[experimental] Cu0.5In0.5Cr2Se4: Néel temperature = 14 K
[experimental] Cr0.995V0.005: Néel temperature = 255 K